Measured properties

- MoSi2: Vickers hardness (measured) 9 GPa
- TiO2 (film, mixed rutile and anatase, film on Si, substrate-corrected, annealed 500 C with three-step ramp): Vickers hardness (measured) 19.82 GPa
- Ti2AlN: Vickers hardness (measured) 3.5 GPa
- SiC (ceramic, α and β mixture, post-HIP, Al aid, 1 kg load, 15 s, 773 K): Vickers hardness (measured) 18 GPa
- Cr7C3 (load 0.025 kgf): Vickers hardness (measured) 15 GPa
- InP ((100) face, undoped, load 50 gf, 298 K): Vickers hardness (measured) 4.3 GPa
- BaTiO3 (polycrystal): Vickers hardness (measured) 6 GPa
- Ta (293 K): Vickers hardness (measured) 0.87309 GPa
- WC (ceramic, sintered): Vickers hardness (measured) 22.1 GPa
- Al2O3 (ceramic, HV30, >99% dense, spark plasma sintered): Vickers hardness (measured) 16.3 GPa
- Si3N4 (ceramic, no CNTs, sintered with Y2O3-Al2O3-TiO2-AlN additives, gas-pressure sintered and HIPped, 98.1% dense): Vickers hardness (measured) 15.2 GPa
- Cr2AlC (polycrystal): Vickers hardness (measured) 3.4 GPa
- Cr3C2 (orthorhombic): Vickers hardness (measured) 13.5 GPa
- WNbMoTa (bcc, 298 K): Vickers hardness (measured) 4.455 GPa
- SiC (microhardness at 1 N load): Vickers hardness (measured) 30 GPa
- SiC (ceramic, 6H, commercial pressure-densified, proprietary additives, 1 kgf load): Vickers hardness (measured) 21.9 GPa